Measured properties

## LiI (Eu-activated, 6Li isotope, at emission maximum 470-485 nm)
Experimental results
refractive index: 1.96

## RbH2AsO4 (at 589 nm, in the basal plane)
Experimental results
refractive index: 1.5603

## MgBa(Si2O5)2 (at 589 nm, greatest principal value)
Experimental results
refractive index: 1.585

## Cr (at 502 nm)
Experimental results
refractive index: 2.928

## Si (at 1000 nm)
Experimental results
refractive index: 3.6

## MgSO3(H2O)3 (Pna21, at 589 nm, greatest principal value)
Experimental results
refractive index: 1.595

## SiO2 (at 589 nm, stishovite, in the basal plane)
Experimental results
refractive index: 1.799

## ZnWO4 (at 589.3 nm, greatest principal value, 298 K)
Experimental results
refractive index: 2.3401

## Au (film, at 550 nm, wavelength approximate)
Experimental results
refractive index: 0.382

## Na8Ca3Si5O17 (at 589 nm, mean index)
Experimental results
refractive index: 1.62

## Pt (at 1550 nm)
Experimental results
refractive index: 5.31

## CaMgSiO4 (Pnma, at 589 nm, monticellite, synthetic, least principal value)
Experimental results
refractive index: 1.639